Laboratory data

Fe (Fm-3m, γ (fcc), high-temperature phase, for Fe-Fe) by measurement -> bond length 2.6 Å
BaS3 (P-421m, tetragonal, for S-S) by measurement -> bond length 2.1 Å
TiC0.667 (Fm-3m, NaCl-type, metal-metal nearest-neighbour distance, not the shorter C-Ti bond, for Ti-Ti) by measurement -> bond length 3.1 Å
Ni3Se4 (C2/m, Cr3S4 type, for Ni-Ni) by measurement -> bond length 2.6 Å
OsSb2 (Pnnm, marcasite/loellingite type, four of the six cation-anion bonds, for Os-Sb, 298 K) by measurement -> bond length 2.6 Å
CoSbS (Pbca, pararammelsbergite type, longest of three, for Co-Sb, 298 K) by measurement -> bond length 2.6 Å
Hf (Im-3m, β (bcc, W type), phase stable above 2268 K, for Hf-Hf) by measurement -> bond length 3.1 Å
Au (fcc, for Au-Au, 1324 K) by measurement -> bond length 2.9 Å
KOH (P21, monoclinic, shortest of distorted octahedron, for K-O, 298 K) by measurement -> bond length 2.7 Å
LiF (Fm-3m, NaCl structure, for Li-F, 298 K) by measurement -> bond length 2 Å
Cu7S4 (anilite, smallest Cu-Cu distance, for Cu-Cu) by measurement -> bond length 2.6 Å
K3BrO (for K-O) by measurement -> bond length 2.6 Å
AgF (Fm-3m, NaCl type, for Ag-F) by measurement -> bond length 2.5 Å
KAlSiO4 (kalsilite, mean of four bonds, tetrahedral Al site, for Al-O) by measurement -> bond length 1.7 Å
KTeF5 (Pbcm, shortest of the K-F distances, for K-F) by measurement -> bond length 2.7 Å
HgI2 (yellow, two nearest I neighbours, for Hg-I) by measurement -> bond length 2.6 Å
Ho4(Si3O10)(SiO4) (P-1, type B rare-earth disilicate, triclinic, mean in second tetrahedron of Si3O10 chain, for Si-O) by measurement -> bond length 1.6 Å
Na2Pt(CN)4(H2O)3 (shortest of four independent intrachain Pt-Pt spacings, for Pt-Pt) by measurement -> bond length 3.6 Å
YTc2Cl8(H2O)9 (P4212, for Tc-Cl) by measurement -> bond length 2.4 Å
Se (α-Se (monoclinic Se8), for Se-Se) by measurement -> bond length 2.3 Å
Sn (gray tin, for Sn-Sn) by measurement -> bond length 2.8 Å
CuFe2F8(H2O)2 (C2/c, mean of six Fe-F bonds, for Fe-F) by measurement -> bond length 1.9 Å
Nd0.8Sr0.2Mn0.9Co0.1O3 (Pnma, powder, orthorhombic perovskite, mixed Mn/Co site to O1, sol-gel sample, for Mn-O) by measurement -> bond length 2 Å
CsSnI3 (for Sn-I) by measurement -> bond length 3.1 Å